Values from experiment

Task: give the experimental result for NH4Cl (solid, 298 K).
Answer: density 1.52 g/cm³

Q: What density has been measured for SnS2 (hexagonal)?
A: 4.5 g/cm³.

Task: give the experimental result for Ag0.74Sm3GeS7 (hexagonal, calculated from X-ray cell).
Answer: density 5.42 g/cm³

Q: What density has been measured for PbTlAgAs2S5 (hatchite, calculated from X-ray cell)?
A: 5.8 g/cm³.

Q: What density has been measured for BaB4O7 (monoclinic)?
A: 3.57 g/cm³.

Task: give the experimental result for LiAlSi4O10 (P21/c, petalite, 298 K).
Answer: density 2.385 g/cm³

Q: What density has been measured for AgI (iodargyrite, hexagonal, specific gravity of mineral)?
A: 5.69 g/cm³.

Task: give the experimental result for KCl (face-centred cubic).
Answer: density 1.98 g/cm³

Task: give the experimental result for BaCO3 (witherite).
Answer: density 4.3 g/cm³

Q: What density has been measured for Mo2B?
A: 9.254 g/cm³.

Task: give the experimental result for Ca3(PO4)2 (β).
Answer: density 3.14 g/cm³

Q: What density has been measured for ZnWO4 (monoclinic)?
A: 7.87 g/cm³.

Task: give the experimental result for Ca1.04Al2.07Si0.93O6 (clinopyroxene).
Answer: density 3.43 g/cm³

Q: What density has been measured for FeAl2(PO4)2(OH)3(H2O)5 (ferrivauxite, calculated from X-ray cell)?
A: 2.39 g/cm³.

Q: What density has been measured for KAl3Si3O10(OH)2 (muscovite, natural mineral)?
A: 2.79 g/cm³.

Task: give the experimental result for HgTe.
Answer: density 8.12 g/cm³

Task: give the experimental result for LaC2 (tetragonal).
Answer: density 5.35 g/cm³

Task: give the experimental result for Mg0.75Fe0.36Al1.90O4 (pleonaste, spinel, 298 K).
Answer: density 3.826 g/cm³

Task: give the experimental result for La2Pd2O5 (P42/m, powder).
Answer: density 7.555 g/cm³

Q: What density has been measured for Rh (Fm-3m, fcc, 298 K)?
A: 12.43 g/cm³.

Task: give the experimental result for Au2BaSnS4 (orthorhombic, calculated from lattice parameters).
Answer: density 6.34 g/cm³

Q: What density has been measured for Na2S (288 to 298 K)?
A: 1.85 g/cm³.

Task: give the experimental result for NaF (Fm-3m, villiaumite, calculated from X-ray cell).
Answer: density 2.81 g/cm³

Task: give the experimental result for BiOBr (288 K).
Answer: density 8.08 g/cm³